Measured properties

[experimental] Si (donor, n-type, about 1.1e15 cm-3 P, neutron-transmutation doped and laser annealed, for P): defect level below the conduction band = 43 meV
[experimental] Si (substitutional donor, +/0, for As): defect level below the conduction band = 53.7 meV
[experimental] GaN (film, donor, activation energy, approximate, for Si): defect level below the conduction band = 33 meV
[experimental] Si (donor, substitutional, 1s(A1) ground state, for As): defect level below the conduction band = 53.7 meV
[experimental] Si (donor, 100-300 keV proton-implanted and annealed, for hydrogen-associated shallow donor): defect level below the conduction band = 26 meV
[experimental] CuInSe2 (donor, n-type, tentative assignment, for Se vacancy): defect level below the conduction band = 10 meV
[experimental] GaP (isoelectronic electron trap, N on P site, approximate, for N): defect level below the conduction band = 10 meV
[experimental] Al0.14Ga0.86As (electron-irradiation trap E3, corrected activation energy, tentative assignment, for Ga vacancy): defect level below the conduction band = 490 meV
[experimental] Ga2O3 (β, donor, for H): defect level below the conduction band = 20 meV
[experimental] Ge (donor, ground state 1s(A1), for P): defect level below the conduction band = 12.88 meV
[experimental] CdTe (donor, Cl on Te site, halogen-compensated semi-insulating, for Cl): defect level below the conduction band = 28 meV
[experimental] GaN (film, donor, approximate activation energy, for Si): defect level below the conduction band = 33 meV
[experimental] ZnO (donor, dilute limit, for In): defect level below the conduction band = 63 meV
[experimental] GaAs (0/- transition, semi-insulating, approximate, for As vacancy): defect level below the conduction band = 60 meV
[experimental] SiC (P63mc, 6H, donor, cubic C site, for N): defect level below the conduction band = 142 meV
[experimental] Ge (donor, ground state, for Sb): defect level below the conduction band = 10.19 meV